| formula | activation energy of diffusion [kcal/mol], experimental |
|---|---|
| Al (for Mg) | 27.4 |
| Zr(NaPO4)2(H2O)3 (self-diffusion of Na+, for Na) | 17 |
| Ti (polycrystal, β, second of two Arrhenius terms, for P, 1223 to 1873 K) | 56.5 |
| K (Im-3m, bcc, for Au) | 3.23 |
| C (graphite, approximate value, natural crystals, for C, 1873 to 2423 K) | 170 |
| Zn0.995Cu0.005 (for Zn, along c) | 20 |
| NbC0.79 (for Nb, 2500 to 3100 K) | 127 |
| V (for C) | 27.3 |
| U (polycrystal, γ, for U, 1076 to 1342 K) | 28.5 |
| Ni (polycrystal, for Co, 1422 to 1663 K) | 65.9 |
| Fe0.9901Cr0.0099 (14C tracer, for C, 773 to 1073 K) | 33.6 |
| C (graphite, for B, along c, 1970 to 2760 K) | 153 |
| Cu0.557Zn0.443 (for Cu, 913 to 1143 K) | 25 |
| Bi2Te3 (C33, for Cu, along c, 473 to 773 K) | 18.45 |
| Ag0.4285Mg0.5715 (polycrystal, for Ag, 773 to 873 K) | 28.7 |
| UO2.01 (self-diffusion, O/U = 2.01, for U) | 89 |
| Cr0.0873Fe0.9127 (polycrystal, α, paramagnetic, for Fe) | 59.2 |
| Zr (α, for H, 723 to 973 K) | 9.47 |
| Ni (for Ti) | 61.2 |
| Ti (polycrystal, β, first of two listed Arrhenius terms, for Mo, 1173 to 1873 K) | 43 |
| Zn (for Ag, in the basal plane, 593 to 688 K) | 27.6 |
| Ti (polycrystal, β, second of two Arrhenius terms, for Mn, 1173 to 1873 K) | 58 |
| Au0.495Cd0.505 (for Cd, 713 to 823 K) | 27.1 |
| Al (for Al) | 32 |
| Ni (chemical diffusion, 0 to <1 at% Si, for Si, 1393 to 1573 K) | 61.7 |